Table 3. Band gap of some solids
Material	Eg (eV)
TlGaSe₂	1.93
La₃Tl	0
AgTlS₂	1.1
TlFeTe₂	0.42